{"formula": "Ti (298 K)", "source": "measured", "longitudinal speed of sound [km/s]": 6}
{"formula": "TiC (298 K)", "source": "measured", "longitudinal speed of sound [km/s]": 10}
{"formula": "Cu (polycrystal, 293 K)", "source": "measured", "longitudinal speed of sound [km/s]": 4.7}
{"formula": "MgSiO3 (enstatite, isotropic average from elastic moduli, 298 K)", "source": "measured", "longitudinal speed of sound [km/s]": 8.1}
{"formula": "CdTe (F-43m, zincblende, along [111])", "source": "measured", "longitudinal speed of sound [km/s]": 3.4}
{"formula": "FeCO3 (siderite)", "source": "measured", "longitudinal speed of sound [km/s]": 7}
{"formula": "Mg1.84Fe0.16SiO4 (olivine, along [010])", "source": "measured", "longitudinal speed of sound [km/s]": 7.7}
{"formula": "Ag", "source": "measured", "longitudinal speed of sound [km/s]": 3.8}
{"formula": "ZnSe (298 K)", "source": "measured", "longitudinal speed of sound [km/s]": 4.3}
{"formula": "MnO (Fm-3m, rock salt, Hill average of single-crystal constants, 280 K)", "source": "measured", "longitudinal speed of sound [km/s]": 6.7}
{"formula": "K2Ca2Mg(SO4)4(H2O)2 (polycrystal, polyhalite, pore-free evaporite rock, mean value)", "source": "measured", "longitudinal speed of sound [km/s]": 5.3}
{"formula": "TeO2 (P41212, paratellurite, along [100])", "source": "measured", "longitudinal speed of sound [km/s]": 3}
{"formula": "CaAl2Si2O8 (polycrystal, plagioclase)", "source": "measured", "longitudinal speed of sound [km/s]": 7.3}
{"formula": "H2O (P63/mmc, ice Ih, 253.15 K)", "source": "measured", "longitudinal speed of sound [km/s]": 3.9}
{"formula": "MgF2 (P42/mnm, polycrystal, rutile, 298 K)", "source": "measured", "longitudinal speed of sound [km/s]": 7.4}
{"formula": "Mg2SiO4 (forsterite, along [010])", "source": "measured", "longitudinal speed of sound [km/s]": 7.9}
{"formula": "LiBr (Fm-3m, rock salt, Hill average of single-crystal elastic constants, 300 K)", "source": "measured", "longitudinal speed of sound [km/s]": 3.6}
{"formula": "Mg0.85Fe0.15SiO3 (orthopyroxene, along [011])", "source": "measured", "longitudinal speed of sound [km/s]": 7.8}
{"formula": "Mg0.85Fe0.15SiO3 (orthopyroxene, along [001])", "source": "measured", "longitudinal speed of sound [km/s]": 7.9}
{"formula": "NaCl (Fm-3m, halite, along [111])", "source": "measured", "longitudinal speed of sound [km/s]": 4.4}
{"formula": "TiO2 (P42/mnm, polycrystal, rutile)", "source": "measured", "longitudinal speed of sound [km/s]": 9.3}
{"formula": "B4C (ceramic)", "source": "measured", "longitudinal speed of sound [km/s]": 14}
{"formula": "Al2O3 (polycrystal, Lucalox)", "source": "measured", "longitudinal speed of sound [km/s]": 11}
{"formula": "MnF2 (along [110], 4.2 K)", "source": "measured", "longitudinal speed of sound [km/s]": 6.6}